Reported measurements

| formula | reflectance [%], lab-measured |
|---|---|
| CuGaS2 (at 640 nm, gallite) | 21.2 |
| Na8(AlSiO4)6Cl2 (at 12000 nm, sodalite) | 9 |
| NaCl (at 23000 nm, rock salt, residual-ray band) | 2.1 |
| Ag (at 385 nm) | 92.8 |
| AgBiS2 (at 700 nm, matildite, R2, higher reflectance in polished section) | 46.1 |
| MnS (Fm-3m, at 1000 nm, alabandite, natural mineral, mean of measurements, in air) | 20.7 |
| Al (film, at 600 nm, fresh vacuum-deposited surface) | 91.1 |
| PdAsSe (at 546 nm, kalungaite, in air, natural mineral) | 46.9 |
| NaCl (at 63000 nm, rock salt, residual-ray band) | 64.5 |
| Fe (at 4000 nm) | 90 |
| Ag (film, at 700 nm, freshly evaporated mirror coating, 293 K) | 98.5 |
| Fe0.912S (at 546 nm, pyrrhotite, 47.7 at. % metals, in the basal plane) | 34.1 |